LuMo₆S₈ has no gap: it is a metal. Mo₄P₃ has a gap of 0 eV. It is a metal.